Measured properties

## Ce (β, cubic sites)
Experimental results
Néel temperature: 12.5 K

## KFeF4
Experimental results
Néel temperature: 138 K

## Nd2CuO4 (tetragonal)
Experimental results
Néel temperature: 276 K

## Mn5Si3 (P63/mcm, D8_8)
Experimental results
Néel temperature: 98 K

## LaFeO3
Experimental results
Néel temperature: 740 K

## NdMn0.42Ge2 (Cmcm, CeNiSi2 type)
Experimental results
Néel temperature: 34 K

## GdSi2 (distorted α-ThSi2 type)
Experimental results
Néel temperature: 27 K

## LaCrO3
Experimental results
Néel temperature: 300 K

## K2ReBr6 (powder)
Experimental results
Néel temperature: 15.3 K

## FeF3 (rhombohedral)
Experimental results
Néel temperature: 363.11 K

## (MnCl)LaNb2O7 (polycrystal)
Experimental results
Néel temperature: 54 K

## Ce3Pd20Ge6 (Cr23C6 type cubic, order on Ce 4a site)
Experimental results
Néel temperature: 0.75 K

## Pb2Sr2Tb0.5Ca0.5Cu3O8 (powder, Tb ordering, approximate)
Experimental results
Néel temperature: 4 K

## Er (sinusoidal antiferromagnetic order below)
Experimental results
Néel temperature: 85 K

## NiBr2(H2O)2 (upper of two transitions, other at 5.79 K)
Experimental results
Néel temperature: 6.23 K

## EuTe
Experimental results
Néel temperature: 9.64 K

## Mn2SiO4 (Pnma, tephroite (olivine))
Experimental results
Néel temperature: 47.4 K

## GdFe6Ge6
Experimental results
Néel temperature: 482 K

## Nd (P63/mmc, double hcp, ordering of moments at cubic sites)
Experimental results
Néel temperature: 7.8 K

## NiCl2
Experimental results
Néel temperature: 49.55 K

## Mn
Experimental results
Néel temperature: 96 K

## CuO (C2/c, tenorite, onset of incommensurate spiral order; collinear commensurate below 213 K)
Experimental results
Néel temperature: 230 K

## LaFeO3 (perovskite, Fe sublattice ordering, slightly canted)
Experimental results
Néel temperature: 738 K

## Fe0.961Mn0.039Cl2
Experimental results
Néel temperature: 22.9 K

## CaRhO3 (Cmcm, post-perovskite)
Experimental results
Néel temperature: 90 K

## CrAs (polycrystal, orthorhombic, on cooling, approximate)
Experimental results
Néel temperature: 263 K

## Ca2Fe1.5Al0.5O5
Experimental results
Néel temperature: 568 K

## TbNi2Ge2
Experimental results
Néel temperature: 17 K

## YbPdCu4 (F-43m, AuBe5 type)
Experimental results
Néel temperature: 0.8 K

## Sr8Mn2FeN8 (Sr8[MnN3]2[FeN2], isotypic with monoclinic Sr8[FeN3]2[FeN2])
Experimental results
Néel temperature: 20 K

## CoRh2O4 (Fd-3m, spinel)
Experimental results
Néel temperature: 27 K

## MnS (Fm-3m, α (NaCl type))
Experimental results
Néel temperature: 149.5 K